Measured properties

Task: give the experimental result for Si (with SiO2, Si's edge is higher).
Answer: size of the valence band offset 4.8 eV

Task: give the experimental result for Si ((001) face, epitaxial oxide on Si with silicide interface layer, with Ba0.725Sr0.275O).
Answer: size of the valence band offset 1.3 eV

Task: give the experimental result for CdTe (amorphous Ge on cleaved CdTe, with Ge).
Answer: size of the valence band offset 0.85 eV

Q: What size of the valence band offset has been measured for ZnO (film, type-II, n-ZnO/p-ZnTe heterojunction, with ZnTe, ZnTe's edge is higher)?
A: 3.1 eV.

Task: give the experimental result for AlAs (with Ge, Ge's edge is higher).
Answer: size of the valence band offset 0.95 eV

Task: give the experimental result for Ge (average of experiments, uncertainty about 0.2 eV, with GaAs, Ge's edge is higher).
Answer: size of the valence band offset 0.4 eV

Task: give the experimental result for Lu2O3 (amorphous, film, about 1 nm interfacial silicon oxide, with Si, Si's edge is higher).
Answer: size of the valence band offset 2.6 eV

Q: What size of the valence band offset has been measured for CuInS2 (with CdS)?
A: 0.6 eV.